{"formula": "LaBr3", "source": "lab-measured", "melting point [°C]": 783}
{"formula": "LiF (99.9% purity)", "source": "lab-measured", "melting point [°C]": 844.4}
{"formula": "Cu2O (cP6)", "source": "lab-measured", "melting point [°C]": 1242}
{"formula": "Ca2SiO4", "source": "lab-measured", "melting point [°C]": 2140}
{"formula": "TmI2 (hexagonal)", "source": "lab-measured", "melting point [°C]": 756}
{"formula": "Be (hexagonal)", "source": "lab-measured", "melting point [°C]": 1277}
{"formula": "AgSbSe2 (cubic)", "source": "lab-measured", "melting point [°C]": 611}
{"formula": "Mo2C (hexagonal, listed as melting or decomposition)", "source": "lab-measured", "melting point [°C]": 2500}
{"formula": "Pb (approximate rounded value)", "source": "lab-measured", "melting point [°C]": 330}
{"formula": "GaBr3", "source": "lab-measured", "melting point [°C]": 125}
{"formula": "FeAl2O4 (hercynite, congruent, approximate)", "source": "lab-measured", "melting point [°C]": 1780}
{"formula": "U3Si2 (tetragonal)", "source": "lab-measured", "melting point [°C]": 1665}